By experiment, one obtains for FeWO4 (ferberite) a unit cell of a = 4.74 Å, b = 5.71 Å, c = 4.96 Å.
By experiment, one obtains for LaN (Fm-3m, B1) a unit cell of a = 5.29 Å.
By experiment, one obtains for CePaO4 (fluorite type) a unit cell of a = 5.46 Å.
Measurements on LiTaO3 (powder, doped with 0.02 mol% Fe2O3, melt Li/Ta 0.951) yield a unit cell of a = 5.16 Å, c = 13.79 Å.
By experiment, one obtains for Rb2B4O7 (triclinic) a unit cell of a = 9.86 Å, b = 10.65 Å, c = 6.65 Å.
Measurements on Ba2SiO4 yield a unit cell of a = 7.51 Å, b = 10.21 Å, c = 5.81 Å.
By experiment, one obtains for KZnF3 (perovskite, cubic perovskite cell) a unit cell of a = 4.06 Å.
Measurements on Al(OH)3 (doyleite) yield a unit cell of a = 5 Å, b = 5.17 Å, c = 4.98 Å.
By experiment, one obtains for Cu3Al (γ' ordered martensite, hexagonal) a unit cell of a = 2.61 Å.
Measurements on YbGaCuO4 (R-3m, (1,1)-type) yield a unit cell of c = 24.17 Å.
Measurements on Ag2Ba2ZnO2Se2 (tetragonal, 150 K) yield a unit cell of a = 4.28 Å, c = 19.88 Å.
Measurements on Au2HfIn (Fm-3m, powder, Cu2AlMn type, major phase of a two-phase alloy; Heusler ordering not confirmed) yield a unit cell of a = 6.51 Å.
By experiment, one obtains for CaMgAl(PO4)2(OH)(H2O)4 (overite) a unit cell of a = 14.72 Å, b = 18.75 Å, c = 7.11 Å.
Measurements on UO (Fm-3m, NaCl type, 298 K) yield a unit cell of a = 4.92 Å.
Measurements on PbO (tetragonal) yield a unit cell of a = 3.96 Å, c = 5 Å.
Measurements on Mg7Si2O14H6 (P63, phase A) yield a unit cell of a = 7.86 Å, c = 9.57 Å.
By experiment, one obtains for TmBa2Cu3O6.07 (tetragonal) a unit cell of a = 3.85 Å, c = 11.79 Å.
Measurements on Ca(Yb0.5Nb0.5)O3 (perovskite, monoclinic) yield a unit cell of a = 4.01 Å, b = 4 Å, c = 4.01 Å.
Measurements on Al2Pu (Fd-3m, MgCu2 type, Al-rich) yield a unit cell of a = 7.84 Å.
Measurements on Ca0.3Sr0.7CuO2 (polycrystal, secondary phase in Tl-1212 sample) yield a unit cell of a = 3.52 Å, b = 16.23 Å, c = 3.89 Å.
Measurements on Pb(PO3)2 yield a unit cell of a = 7.32 Å, b = 8 Å, c = 17.42 Å.
Measurements on CoFeCrO4 (Fd-3m, cubic spinel, 298 K) yield a unit cell of a = 8.35 Å.
Measurements on NbN (Fm-3m, NaCl type) yield a unit cell of a = 4.37 Å.
Measurements on Ni3C yield a unit cell of a = 2.66 Å, c = 4.34 Å.